{"formula": "PbS (polycrystal, PECS sintered)", "source": "measured", "Poisson's ratio": 0.27}
{"formula": "BN (polycrystal, hexagonal, pyrolytic, parallel to deposition surface, along a, 298 K)", "source": "measured", "Poisson's ratio": -0.025}
{"formula": "SrTiO3 (Pm-3m, perovskite, Hill average of single-crystal elastic constants, 298 K)", "source": "measured", "Poisson's ratio": 0.226}
{"formula": "Li", "source": "measured", "Poisson's ratio": 0.362}
{"formula": "Al (typical engineering value)", "source": "measured", "Poisson's ratio": 0.33}
{"formula": "LiIO3 (hexagonal, Hill average from single-crystal elastic constants, 293 K)", "source": "measured", "Poisson's ratio": 0.232}
{"formula": "Cu (Fm-3m, polycrystal, fcc, derived from measured elastic moduli)", "source": "measured", "Poisson's ratio": 0.35}
{"formula": "W (isotropic average from single-crystal elastic constants, 80 K)", "source": "measured", "Poisson's ratio": 0.278}
{"formula": "Cu (polycrystal, 99.997% Cu, cold-drawn rod)", "source": "measured", "Poisson's ratio": 0.364}
{"formula": "SiC (ceramic, hot-pressed, 99.3% SiC, 3.221 g/cm3)", "source": "measured", "Poisson's ratio": 0.164}
{"formula": "ZnS", "source": "measured", "Poisson's ratio": 0.28}
{"formula": "C (Fd-3m, polycrystal, diamond, CVD)", "source": "measured", "Poisson's ratio": 0.069}
{"formula": "Fe (α)", "source": "measured", "Poisson's ratio": 0.2972}
{"formula": "Ba6Dy2Al4O15 (ceramic, about 96% dense ceramic, 298 K)", "source": "measured", "Poisson's ratio": 0.221}
{"formula": "Ti (isotropic)", "source": "measured", "Poisson's ratio": 0.321}
{"formula": "Sn (polycrystal, cast, 291 K)", "source": "measured", "Poisson's ratio": 0.33}
{"formula": "Pb (approximate)", "source": "measured", "Poisson's ratio": 0.45}
{"formula": "TaC (cubic)", "source": "measured", "Poisson's ratio": 0.172}
{"formula": "MgF2 (P42/mnm, rutile, Hill average from single-crystal constants, 293 K)", "source": "measured", "Poisson's ratio": 0.272}
{"formula": "Yb (fcc)", "source": "measured", "Poisson's ratio": 0.207}
{"formula": "BeO (ceramic, hexagonal, 99.5% pure)", "source": "measured", "Poisson's ratio": 0.26}
{"formula": "ZnO (P63mc, zincite)", "source": "measured", "Poisson's ratio": 0.357}
{"formula": "Ti2AlC (P63/mmc)", "source": "measured", "Poisson's ratio": 0.19}
{"formula": "MgO (isotropic average from single-crystal constants, 1800 K)", "source": "measured", "Poisson's ratio": 0.212}